Measured properties

As measured, SiC (ceramic, 0.3 kg load, commercial armor ceramic, density 3.20 g/cm3) is found to have a Vickers hardness of 23 GPa.
Ti55C45 (Fm-3m, ceramic, NaCl type, hot pressed, 418 nm grains) was studied experimentally, and its Vickers hardness equals 22 GPa.
Al2O3 (ceramic, 99.7% pure, grain size 4 um) was studied experimentally, and its Vickers hardness equals 20 GPa.
As measured, Cr2AlC (polycrystal, 211 MAX phase, load 10 N, grain size 10-40 um) is found to have a Vickers hardness of 4.9 GPa.
TiN (ceramic, load 5 N, 98% dense, high-pressure sintered from 80 nm powder, 1173 K) was studied experimentally, and its Vickers hardness equals 7.1 GPa.
As measured, Co (polycrystal, cast, 99.65% Co) is found to have a Vickers hardness of 1.3 GPa.
As measured, Cu4Al3 is found to have a Vickers hardness of 6.2 GPa.
As measured, Ge ((111) face, Meyer hardness, 1.08 HV) is found to have a Vickers hardness of 7.8 GPa.